The accepted value for the band gap of praseodymium scandium oxide is approximately 4.74 eV.

For lutetium aluminum garnet, $E_g$ = 7.0 eV.